Values from experiment

[measured] PrTi2Al20: superconducting temperature = 0.2 K
[measured] YBa2Cu3O7 (oxygen content slightly below 7): superconducting temperature = 93 K
[measured] YBa2Cu4O8 (oxygen content up to 8.0): superconducting temperature = 80 K
[measured] Ba0.6K0.4BiO3 (oxygen stoichiometry approximate): superconducting temperature = 30 K
[measured] Ge2Y (Cc, tetragonal): superconducting temperature = 3.8 K
[measured] AuPb3 (tetragonal): superconducting temperature = 4.4 K
[measured] Nb (film, 20 nm thick film on sapphire): superconducting temperature = 8.5 K
[measured] La1.85Sr0.15CuO4 (approximate maximum over Sr content): superconducting temperature = 40 K
[measured] TlBa2Ca2Cu3O9 (Tl1223): superconducting temperature = 110 K
[measured] Tc (zero field): superconducting temperature = 7.77 K
[measured] Tl2Ba2Ca2Cu3O10 (film, Tl-2223, on LaAlO3, thalliated at 855 C): superconducting temperature = 112 K
[measured] Be0.9Al0.1 (amorphous, film): superconducting temperature = 7.2 K
[measured] Ti0.4995Nb0.4507Al0.0498 (annealed 1050 C and water quenched): superconducting temperature = 7.12 K
[measured] Dy1.2Mo6S8: superconducting temperature = 2.05 K
[measured] La1.8Sr0.2CuO4 (overdoped, x = 0.2): superconducting temperature = 28 K
[measured] HgBa2Ca2Cu3O8 (Hg-1223, tetragonal): superconducting temperature = 134 K
[measured] Tl2Ba2CaCu2O8: superconducting temperature = 118 K
[measured] Mo0.222Re0.222Ru0.222Pd0.167Pt0.167 (P63/mmc, hcp): superconducting temperature = 1.64 K
[measured] Bi2Sr2CaCu2O8 (Bi2212, doped with 3 at.% Ni): superconducting temperature = 77 K
[measured] HgBa2Ca2Cu3O8 (polycrystal, underdoped, oxygen content 8+delta, approximate): superconducting temperature = 115 K
[measured] Sn4As3 (R-3m, laitakarite type): superconducting temperature = 1.2 K
[measured] Sr2YRu0.9Cu0.1O6 (approximate, bulk full Meissner fraction, onset is higher): superconducting temperature = 23 K
[measured] BSr2Ca4Cu5O13 (B-1245, highest reported, nominal oxygen content): superconducting temperature = 85 K
[measured] Nb82Si18 (Pm-3n, A15, rapidly quenched): superconducting temperature = 4.4 K